Task: give the experimental result for SnO2 (P42/mnm, at 546 nm, cassiterite, ordinary ray, in air, in the basal plane).
Answer: reflectance 11 %

Q: What reflectance has been measured for CuFeS2 (at 420 nm, chalcopyrite, minimum)?
A: 16 %.

Q: What reflectance has been measured for Rh (film, at 450 nm, fresh thick layer)?
A: 76 %.

Q: What reflectance has been measured for MnTe (at 620 nm, at 2 eV, 10 K)?
A: 45 %.

Q: What reflectance has been measured for Al (film, at 10600 nm, evaporated film, 298 K)?
A: 98 %.

Q: What reflectance has been measured for Rh (film, at 600 nm, freshly evaporated mirror coating, normal incidence)?
A: 80 %.

Task: give the experimental result for Pb5Sb4S11 (at 550 nm, boulangerite, along c).
Answer: reflectance 38 %

Q: What reflectance has been measured for AlSb (at 30900 nm, reststrahlen peak maximum, 298 K)?
A: 90 %.

Task: give the experimental result for PbTe (Fm-3m, at 589 nm, altaite, polished section).
Answer: reflectance 64 %

Q: What reflectance has been measured for Au (at 589.3 nm, derived from measured optical constants)?
A: 85 %.

Task: give the experimental result for Li (at 2296 nm).
Answer: reflectance 98 %

Task: give the experimental result for TlBr (at 63000 nm, residual-ray band).
Answer: reflectance 5.5 %

Task: give the experimental result for Bi (at 589.3 nm, derived from measured optical constants).
Answer: reflectance 65 %

Task: give the experimental result for Cr (film, at 301 nm).
Answer: reflectance 49 %

Task: give the experimental result for Pb5Sn3Sb2S14 (P-1, at 400 nm, franckeite, R2, higher of two polarisations).
Answer: reflectance 42 %

Q: What reflectance has been measured for Fe (at 600 nm, polished, near-normal incidence)?
A: 58 %.

Q: What reflectance has been measured for Au (at 441 nm)?
A: 42 %.

Q: What reflectance has been measured for CuFe2S3 (Pnma, cubanite)?
A: 41 %.

Q: What reflectance has been measured for Rh (film, at 10000 nm, freshly evaporated mirror coating)?
A: 98 %.

Q: What reflectance has been measured for Hg3CrO4S2 (P21/c, at 650 nm, edoylerite, higher of two polarisations)?
A: 19 %.

Q: What reflectance has been measured for Ni11As8 (at 470 nm, maucherite)?
A: 46 %.

Q: What reflectance has been measured for Fe2TiO4 (Fd-3m, at 546 nm, ulvöspinel, inverse spinel)?
A: 18 %.

Task: give the experimental result for GaAs (at 619.9 nm).
Answer: reflectance 35 %

Task: give the experimental result for NiSb (P63/mmc, at 700 nm, breithauptite, R2 of anisotropic section).
Answer: reflectance 63 %